K2Cr3As3
Band gap: 0 eV

K2ZnSn2Se6
Band gap: 1.71 eV